- Ni (>99% pure): Poisson's ratio (measured) 0.31
- Ni (298 K): Poisson's ratio (measured) 0.307
- Al3Ti: Poisson's ratio (measured) 0.18
- Er (hcp): Poisson's ratio (measured) 0.237
- MgO (isotropic average from single-crystal constants, 1300 K): Poisson's ratio (measured) 0.204
- Si3N4 (ceramic, sintered reaction-bonded, with sintering additives): Poisson's ratio (measured) 0.23
- UO2 (Fm-3m, ceramic, fluorite, corrected to full density, 300 K): Poisson's ratio (measured) 0.321
- SiC (ceramic): Poisson's ratio (measured) 0.14
- Al (>99.5% pure): Poisson's ratio (measured) 0.33
- LiF: Poisson's ratio (measured) 0.225
- Ti (P63/mmc, α (hcp), 293 K): Poisson's ratio (measured) 0.33
- Pt (annealed): Poisson's ratio (measured) 0.387
- SiC (ceramic, direct-sintered, density 3.15 g/cm3, 298 K): Poisson's ratio (measured) 0.21
- Ir (quasi-isotropic, 298 K): Poisson's ratio (measured) 0.2495
- Fe (polycrystal, electrolytic iron): Poisson's ratio (measured) 0.29
- B2O3 (amorphous): Poisson's ratio (measured) 0.283
- Cu (quasi-isotropic, 298 K): Poisson's ratio (measured) 0.3501
- Na (bcc, tension along [100], derived from measured elastic constants, along [100], 210 K): Poisson's ratio (measured) 0.43
- V (Im-3m, polycrystal, bcc): Poisson's ratio (measured) 0.361
- KAlSi3O8 (orthoclase, isotropic mean value for mineral): Poisson's ratio (measured) 0.31
- TiB2 (ceramic, typical polycrystalline ceramic, density 4.48 g/cm3): Poisson's ratio (measured) 0.09
- Se (amorphous, glass): Poisson's ratio (measured) 0.329
- RbI (Fm-3m, rock salt, from stiffness constants, along [100]): Poisson's ratio (measured) 0.13
- Cu (298 K): Poisson's ratio (measured) 0.36